Reported measurements

According to lab measurements, Ba(OH)2 has a heat of fusion of 16.7 kJ/mol. In the laboratory, CoO shows a heat of fusion of 50 kJ/mol. In the laboratory, Na2Cr2O7 shows a heat of fusion of 34.19 kJ/mol. According to lab measurements, TeO2 has a heat of fusion of 29.06 kJ/mol. In the laboratory, Ag shows a heat of fusion of 10.67 kJ/mol. In the laboratory, BaO shows a heat of fusion of 57.7 kJ/mol. In the laboratory, Rb shows a heat of fusion of 2.2 kJ/mol. In the laboratory, Kr (solid) shows a heat of fusion of 1.63 kJ/mol. According to lab measurements, Ba (bcc) has a heat of fusion of 7.64 kJ/mol. According to lab measurements, TeCl4 has a heat of fusion of 19 kJ/mol. According to lab measurements, KF (cubic) has a heat of fusion of 28.24 kJ/mol. According to lab measurements, TeCl4 (monoclinic) has a heat of fusion of 18.83 kJ/mol. In the laboratory, CaZn shows a heat of fusion of 22.175 kJ/mol. According to lab measurements, CaSO4 (anhydrite) has a heat of fusion of 28.03 kJ/mol. According to lab measurements, NaHSO4 has a heat of fusion of 10.37 kJ/mol. In the laboratory, SrI2 shows a heat of fusion of 19.67 kJ/mol. In the laboratory, B10H14 shows a heat of fusion of 21.97 kJ/mol. In the laboratory, Kr (solid) shows a heat of fusion of 1.636 kJ/mol. In the laboratory, BaCl2 shows a heat of fusion of 16.736 kJ/mol. According to lab measurements, NH4OH (solid) has a heat of fusion of 6.56 kJ/mol. In the laboratory, Sb2Te3 (rhombohedral) shows a heat of fusion of 99 kJ/mol. According to lab measurements, NaBr has a heat of fusion of 26.11 kJ/mol. In the laboratory, NiO shows a heat of fusion of 50.7 kJ/mol. According to lab measurements, Sb has a heat of fusion of 19.89 kJ/mol.